Measurements on FeO (NaCl type, rhombohedrally distorted) yield a Curie-Weiss temperature of -570 K.
By experiment, one obtains for V2O3 (metallic state, above 550 K, Curie-Weiss fit with constant term, in the basal plane) a Curie-Weiss temperature of -743 K.
Measurements on CeCo4B (P6/mmm, CeCo4B type) yield a Curie-Weiss temperature of 292 K.
By experiment, one obtains for TmFe4Al8 (I4/mmm, ThMn12 type) a Curie-Weiss temperature of 7 K.
Measurements on Cd0.8Mn2.2O4 yield a Curie-Weiss temperature of -590 K.
By experiment, one obtains for ZnCr2S4 (fit above 100 K) a Curie-Weiss temperature of 10 K.
By experiment, one obtains for CePt3Si (P4mm, CePt3B type, modified Curie-Weiss fit above about 50 K) a Curie-Weiss temperature of -46 K.
By experiment, one obtains for ZnCo2O4 a Curie-Weiss temperature of -20 K.
By experiment, one obtains for Sc7I12C (moment on metal cluster) a Curie-Weiss temperature of -36 K.
By experiment, one obtains for Bi2Mn4O10 (Pbam, Curie-Weiss fit 350 to 1200 K) a Curie-Weiss temperature of -236 K.
Measurements on MnGa4 (483 to 678 K) yield a Curie-Weiss temperature of 453 K.
By experiment, one obtains for GdNiSi (Pnma, TiNiSi type) a Curie-Weiss temperature of 0 K.
By experiment, one obtains for CsC60 a Curie-Weiss temperature of -5 K.
By experiment, one obtains for La0.977Mn0.977O3 (Pnma, orthorhombic perovskite) a Curie-Weiss temperature of 171 K.
By experiment, one obtains for IrF6 a Curie-Weiss temperature of -30 K.
By experiment, one obtains for Sr2VO4 (powder, fit 110-320 K, above the transition, 50 kOe) a Curie-Weiss temperature of -46 K.